Laboratory data

In the laboratory, As (R-3m, at 640 nm, native arsenic, A7 rhombohedral, R1, lower of two polarised values) shows a reflectance of 46.4 %.